Reported measurements

formula, source, reflectance [%]
Fe2O3 (maghemite), measured, 25
"FeS2 (at 589 nm, pyrite)", measured, 55
"ZnS (at 30500 nm, reststrahlen peak maximum, 298 K)", measured, 83
"MgFe2O4 (at 589 nm, magnesioferrite, natural mineral, may contain Fe2+, Mn, Al, Ti)", measured, 17
"GaSb (at 826.6 nm, derived from measured dielectric function)", measured, 40
"MgV2O4 (Fd-3m, at 546 nm, magnesiocoulsonite, spinel, natural mineral)", measured, 14
"NiAs2 (Pbca, at 400 nm, pararammelsbergite, R2 of anisotropic section)", measured, 59
"PbCuAsS3 (at 546 nm, seligmannite, natural mineral, As partly replaced by Sb, greatest principal value)", measured, 33
PbTe (at 8266 nm), measured, 50
"MnO(OH) (manganite, white light, natural mineral, mean value)", measured, 17
"Pt (at 400 nm, native platinum mineral, mean of measurements)", measured, 57
"Pb3Sn4FeSb2S14 (at 640 nm, cylindrite, R1, lower of two polarisations)", measured, 30
"SnO2 (at 1000 nm, cassiterite, mean over natural grains, unpolarised light)", measured, 11
TiN0.4C0.6 (at 400 nm), measured, 40
"Ni (film, at 650 nm, freshly evaporated mirror coating, 293 K)", measured, 66
"Cu31S16 (P21/c, at 400 nm, djurleite, R1, lower of two polarisation values)", measured, 35
"C (P63/mmc, at 500 nm, graphite, in the basal plane)", measured, 21
"W (at 10600 nm, uncoated mirror)", measured, 98
"NaCrS2 (R-3m, at 640 nm, caswellsilverite, R2 of anisotropic grain, polarised light)", measured, 20
"Al (film, at 220 nm, fresh vacuum-evaporated surface)", measured, 92
"Fe2O3 (at 546 nm, maghemite, 298 K)", measured, 24
"PdBiSe (at 540 nm, padmaite)", measured, 49
"Ag2Te (hessite, white light (3050 K source), relative to pyrite 54.5%, 298 K)", measured, 38
"Cu4Fe5S8 (at 700 nm, haycockite, R1, polished section)", measured, 40